When Ho2(SeO3)3(H2O)8 (amorphous, octahydrate, water content assumed, 298 K) is measured, the formation enthalpy is -5174.2 kJ/mol.

Researchers measured SnBr4 (298 K) and found that its formation enthalpy is -377 kJ/mol.

When Hg2(NO3)2(H2O)2 (monoclinic) is measured, the formation enthalpy is -868.2 kJ/mol.

Researchers measured Ca5(PO4)3OH and found that its formation enthalpy is -6699 kJ/mol.

Researchers measured HgI2 (298 K) and found that its formation enthalpy is -105.44 kJ/mol.

When AuI (298 K) is measured, the formation enthalpy is 1.7 kJ/mol.

When CaF2 (Fm-3m, fluorite) is measured, the formation enthalpy is -1216 kJ/mol.

When CuSO4(H2O)5 (P-1, chalcanthite, 298.15 K) is measured, the formation enthalpy is -2279.6 kJ/mol.

Researchers measured S7NH (298 K) and found that its formation enthalpy is 89.3 kJ/mol.

Researchers measured AlBr3 (298 K) and found that its formation enthalpy is -511 kJ/mol.

When Sn2Sb2Se5 (298 K) is measured, the formation enthalpy is -338.6 kJ/mol.

When P3N5 is measured, the formation enthalpy is -298 kJ/mol.

Researchers measured S (monoclinic, relative to rhombic sulfur, 298.15 K) and found that its formation enthalpy is 0.33 kJ/mol.

Researchers measured Ba3N2 (298 K) and found that its formation enthalpy is -368 kJ/mol.

When MoOCl3 is measured, the formation enthalpy is -623.08 kJ/mol.

When CoI2 (298 K) is measured, the formation enthalpy is -87.9 kJ/mol.

When AlN (P63mc, wurtzite, 298 K) is measured, the formation enthalpy is -318 kJ/mol.

Researchers measured CaTeO3 and found that its formation enthalpy is -1123 kJ/mol.

Researchers measured FeP (relative to white phosphorus, 298 K) and found that its formation enthalpy is -138.1 kJ/mol.

Researchers measured SiO2 (coesite, 298 K) and found that its formation enthalpy is -907.6 kJ/mol.

Researchers measured Ca3(BO3)2 (R-3c, 298 K) and found that its formation enthalpy is -3429.1 kJ/mol.

Researchers measured MoCl5 (298 K) and found that its formation enthalpy is -528.8 kJ/mol.

Researchers measured NH4Al(SO4)2 (298 K) and found that its formation enthalpy is -2347 kJ/mol.

When SnBr4 (orthorhombic) is measured, the formation enthalpy is -406 kJ/mol.

When Ca10(PO4)6(OH)2 (hydroxyapatite) is measured, the formation enthalpy is -13477 kJ/mol.

Researchers measured Zn2SiO4 (R-3, willemite, 298 K) and found that its formation enthalpy is -1584 kJ/mol.

Researchers measured GdCl3 (298 K) and found that its formation enthalpy is -1008 kJ/mol.

When CuI (298 K) is measured, the formation enthalpy is -67.78 kJ/mol.

Researchers measured Li2O (cubic) and found that its formation enthalpy is -599 kJ/mol.

Researchers measured HgS (cinnabar, 298 K) and found that its formation enthalpy is -53.35 kJ/mol.

Researchers measured Tc2O7 (298 K) and found that its formation enthalpy is -1115.4 kJ/mol.

Researchers measured HfI4 (298.15 K) and found that its formation enthalpy is -493.7 kJ/mol.